Measured properties

Task: give the experimental result for V (zero-temperature value, extrapolated from 4 K, elastic).
Answer: Debye temperature 399 K

Q: What Debye temperature has been measured for In (tetragonal, calorimetric, 298 K)?
A: 129 K.

Q: What Debye temperature has been measured for Mo (from measurements near half the Debye temperature)?
A: 375 K.

Q: What Debye temperature has been measured for SrPd2Sb2 (P4/nmm, polycrystal, CaBe2Ge2 type, 1.4 K superconducting phase (LSP), calorimetric)?
A: 108 K.

Q: What Debye temperature has been measured for Nb (calorimetric)?
A: 273 K.

Task: give the experimental result for LaRhSi3 (I4mm, BaNiSn3 type, calorimetric).
Answer: Debye temperature 357 K

Q: What Debye temperature has been measured for Mn (low temperature, calorimetric)?
A: 410 K.

Q: What Debye temperature has been measured for Pt (from data near half the Debye temperature, calorimetric)?
A: 225 K.

Q: What Debye temperature has been measured for NaI (limit at 0 K, elastic)?
A: 168 K.

Task: give the experimental result for MnF2 (P42/mnm, rutile type, derived from elastic constants, elastic).
Answer: Debye temperature 367 K

Q: What Debye temperature has been measured for TmAl2 (effective value for Yb-170 in the source, 4.2 K)?
A: 230 K.

Task: give the experimental result for Fe (from heat capacity at moderate temperatures, calorimetric).
Answer: Debye temperature 460 K

Task: give the experimental result for Fe2O3 (polycrystal, hematite, elastic, 298 K).
Answer: Debye temperature 641 K

Q: What Debye temperature has been measured for SiC (P63mc, α, hexagonal, polytype uncertain)?
A: 1200 K.

Q: What Debye temperature has been measured for Cu (Fm-3m, fcc)?
A: 343 K.

Task: give the experimental result for Pb (Debye-model fit to specific heat, calorimetric).
Answer: Debye temperature 95 K

Q: What Debye temperature has been measured for ZnSe (300 K)?
A: 340 K.

Q: What Debye temperature has been measured for Cu (resistivity)?
A: 330 K.

Task: give the experimental result for Fe (Debye fit where cv is half the Dulong-Petit value, calorimetric).
Answer: Debye temperature 420 K

Task: give the experimental result for Pt (from elastic constants, elastic).
Answer: Debye temperature 226 K

Task: give the experimental result for C (Fd-3m, diamond, effective value, 0 K).
Answer: Debye temperature 2220 K

Task: give the experimental result for Fe (average over temperature range of specific-heat data, calorimetric).
Answer: Debye temperature 453 K

Task: give the experimental result for AlSb (ZnS type).
Answer: Debye temperature 350 K

Q: What Debye temperature has been measured for Al (from specific heat at moderately high temperatures, calorimetric)?
A: 396 K.